- CsI (Tl-doped scintillator): density (measured) 4.5 g/cm³
- PbCrO4 (P21/c, crocoite): density (measured) 6.12 g/cm³
- W0.74Re0.26 (polycrystal): density (measured) 19.66 g/cm³
- CuSe (klockmannite (deformed covellite type), 298 K): density (measured) 6.122 g/cm³
- SiO2 (amorphous, silica glass made at normal pressure): density (measured) 2.2 g/cm³
- CaSi2: density (measured) 2.41 g/cm³
- Ca5(SiO4)2(OH)2 (P21/c, reinhardbraunsite (humite group), P2_1/b, synthetic OH end member): density (measured) 2.82 g/cm³
- SrCO3 (strontianite): density (measured) 3.75 g/cm³
- Ca3V2Si3O12 (goldmanite, X-ray density, synthetic end member): density (measured) 3.765 g/cm³
- NiAs (P63/mmc, nickeline, from specific gravity of mineral): density (measured) 7.8 g/cm³
- Al2O3 (ceramic, 99.6% pure): density (measured) 3.9 g/cm³
- Re (P63/mmc, hcp): density (measured) 21.1 g/cm³
- BN (c-BN, diamond-like): density (measured) 3.43 g/cm³
- Ca3Fe2(SiO4)3 (garnet (demantoid)): density (measured) 3.85 g/cm³
- Li9Ge4 (Cmcm, X-ray density): density (measured) 2.71 g/cm³
- Fe2O3 (maghemite (γ), inverse spinel, theoretical (X-ray) density): density (measured) 4.88 g/cm³
- MgAl2O4 (ceramic, spinel, transparent ceramic): density (measured) 3.58 g/cm³
- Zn2(PO4)(OH) (tarbuttite, colourless natural crystals): density (measured) 4.15 g/cm³
- (CdSO4)3(H2O)8 (monoclinic): density (measured) 3.09 g/cm³
- CaSO4(H2O)2 (gypsum, given as specific gravity): density (measured) 2.31 g/cm³
- NaNO3 (trigonal): density (measured) 2.257 g/cm³
- P4S3 (293 K): density (measured) 2 g/cm³
- Fe0.879Si0.121 (polycrystal, rapidly quenched, Fe-6.5 wt% Si): density (measured) 7.48 g/cm³
- Ru (P63/mmc, hcp, uncertain, 298 K): density (measured) 12.41 g/cm³